Laboratory data

compound	melting point (experimental) [°C]
KWCl6	406
KCdCl3	427
FeO	1410
Ti	1666
NiSi2 (incongruent, peritectic)	993
WB4 (incongruent)	2020
HBO2 (γ)	236
ZnS (hexagonal)	1850
Ga	30
Sb2Se3 (orthorhombic)	615
Xe(OClO3)2 (solid, melts with decomposition)	0
CeSi	1530
TlGeSe2 (incongruent)	337
Rb3ZrF7	897
MgFe2O4 (incongruent)	1750
AgAlP2Se6 (monoclinic, congruent)	588
Ce2C3	1530
Cs2CdCl4 (α)	488
GaPr (incongruent)	1015
Fe3O4 (magnetite, approximate)	1594
LiNbO3 (R3c)	1250
LaAl (incongruent (peritectic decomposition))	873
Al2O3 (R-3c, corundum (α))	2055
NaGaBr4 (incongruent)	180